Experimental results

compound	reflectance (measured) [%]
GaAs (at 206.6 nm, derived from measured pseudo-optical function)	55
Pd4Sb3 (at 650 nm, ungavaite, R2, in air)	60.7
Fe3S4 (Fd-3m, at 700 nm, greigite)	38.7
Rh (at 413 nm)	75.3
C (at 800 nm, graphite)	25
Si (at 667 nm, approximate value)	34
Cd (at 10000 nm)	98
Ag (film, at 546.1 nm, sputtered)	94